Researchers measured C (diamond, type IIa or Ia not clear, printed type a) and found that its Knoop hardness is 9000 kgf/mm². When AlSb (F-43m, zincblende, 300 K) is measured, the Knoop hardness is 413 kgf/mm². Researchers measured Hg0.25Cd0.75Te (F-43m, zincblende) and found that its Knoop hardness is 80 kgf/mm². When TiO2 (random orientation, 500 g load) is measured, the Knoop hardness is 879 kgf/mm². Researchers measured BN (cubic) and found that its Knoop hardness is 4050 kgf/mm². Researchers measured SiO2 (quartz, along c) and found that its Knoop hardness is 790 kgf/mm². When CaF2 (along [100]) is measured, the Knoop hardness is 178 kgf/mm². Researchers measured RbBr (Fm-3m, (100) face, NaCl structure, along [100]) and found that its Knoop hardness is 8 kgf/mm².